Reported measurements

formula	microindentation hardness (experimental) [GPa]
PrB6 (load 1 N, 298 K)	24.2
TiB2 (load 1 N, 298 K)	25.5
TiN	21
CdTe (F-43m, sphalerite)	0.6